Measured properties

Experiments find that RbH2PO4 has a ferroelectric Curie temperature of 141 K.
Experiments find that NH4IO3 has a ferroelectric Curie temperature of 355 K.
Experiments find that Pb0.56Sn0.44Te (transition from cubic to rhombohedral phase; depends on carrier density) has a ferroelectric Curie temperature of 54 K.
Experiments find that Ba0.8Sr0.2TiO3 (ceramic, cubic-tetragonal transition, on heating) has a ferroelectric Curie temperature of 340.96 K.
Experiment gives KNbO3 (perovskite, cubic-tetragonal transition, first order, 5 K thermal hysteresis) a ferroelectric Curie temperature of 708 K.
Experiments find that KTa0.5Nb0.5O3 (perovskite) has a ferroelectric Curie temperature of 360 K.
Experiments find that HCl (solid) has a ferroelectric Curie temperature of 98.4 K.
Experiment gives PbTiO3 (perovskite) a ferroelectric Curie temperature of 765 K.
Experiments find that Ba0.99Mg0.01Ti2O5 (polycrystal) has a ferroelectric Curie temperature of 666 K.
Experiments find that Tl2ZnI4 (P21/m to P21, along b) has a ferroelectric Curie temperature of 209 K.
Experiments find that KH2PO4 has a ferroelectric Curie temperature of 121 K.
Experiments find that SbS0.5Se0.5I has a ferroelectric Curie temperature of 122 K.
Experiments find that Pb(Fe0.5Ta0.5)O3 has a ferroelectric Curie temperature of 233 K.
Experiments find that Sr3.75Ba1.25Nb10O30 (tetragonal tungsten bronze, diffuse transition, approximate) has a ferroelectric Curie temperature of 330 K.
Experiments find that DyMnO3 (perovskite, approximate, improper, lock-in to cycloidal spin spiral) has a ferroelectric Curie temperature of 20 K.
Experiments find that Ba2.22Na0.56Nb5O15 (tungsten bronze) has a ferroelectric Curie temperature of 798 K.